Values from experiment

As measured, Fe3(PO4)2(OH)2(H2O)6 (ferrostrunzite, Fe2+, component S6, for Fe, 5 K) is found to have a hyperfine field of 285 kOe.
As measured, Fe0.875S (monoclinic pyrrhotite, site with 27% of Fe, for Fe, 298 K) is found to have a hyperfine field of 304 kOe.
As measured, Lu3Fe5O12 (garnet, octahedral site, for Fe, 303 K) is found to have a hyperfine field of 483 kOe.
Fe3O4 (magnetite, sextet with isomer shift 0.72 mm/s; natural magnetite in burnt shale, for Fe, 298 K) was studied experimentally, and its hyperfine field equals 460 kOe.
Co (Fe-57 impurity in Co host, for Fe, 0 K) was studied experimentally, and its hyperfine field equals 312 kOe.
Ti0.5Fe2.5O4 (Fd-3m, spinel, B site Fe2.5+, for Fe, 298 K) was studied experimentally, and its hyperfine field equals 398 kOe.
Ni (at dilute Sb impurity (1%) in nickel, for Sb, 80 K) was studied experimentally, and its hyperfine field equals 75 kOe.
As measured, CuFeS2 (chalcopyrite, for Fe, 295 K) is found to have a hyperfine field of 356 kOe.
Fe (at dilute Te impurity nuclei from 125Sb doping, for Te, 4.2 K) was studied experimentally, and its hyperfine field equals 657 kOe.
As measured, Ho2Fe17N2.6 (6c site, for Fe, 85 K) is found to have a hyperfine field of 375 kOe.
Na5Fe3F14 (γ, 4(d) site, for Fe, 4.2 K) was studied experimentally, and its hyperfine field equals 565 kOe.
As measured, Fe0.942Si0.058 (Fe with no Si in first two neighbour shells, nominal 3 wt% Si, for Fe, 298 K) is found to have a hyperfine field of 337.1 kOe.
As measured, Er6Fe23H21 (average effective field at 166Er, for Er, 4.2 K) is found to have a hyperfine field of 7462 kOe.
As measured, Y3Fe5O12 (tetrahedral Fe3+, for Fe, 78 K) is found to have a hyperfine field of 468 kOe.
Ni (near 0 K, for Ni, 0 K) was studied experimentally, and its hyperfine field equals 74.8 kOe.